{"formula": "Ni0.77Mo0.23 (polycrystal, for Mo, 1373 to 1573 K)", "source": "measured", "activation energy of diffusion [kcal/mol]": 49.5}
{"formula": "Cu (Fm-3m, fcc, for H, 703 to 908 K)", "source": "measured", "activation energy of diffusion [kcal/mol]": 9.75}
{"formula": "Mo0.8W0.2 (polycrystal, for Mo, 1673 to 2673 K)", "source": "measured", "activation energy of diffusion [kcal/mol]": 102}
{"formula": "Al (bulk self-diffusion, for Al)", "source": "measured", "activation energy of diffusion [kcal/mol]": 34}
{"formula": "SiO2 (amorphous, for Ne, 353 to 453 K)", "source": "measured", "activation energy of diffusion [kcal/mol]": 9.5}
{"formula": "Cu2O (for O, 1303 to 1393 K)", "source": "measured", "activation energy of diffusion [kcal/mol]": 39.3}
{"formula": "AuCd (β, approximate value, 50 at.% Cd, for Au)", "source": "measured", "activation energy of diffusion [kcal/mol]": 28}
{"formula": "Ag0.564Mg0.436 (Pm-3m, B2, for Ag, 773 to 973 K)", "source": "measured", "activation energy of diffusion [kcal/mol]": 35.3}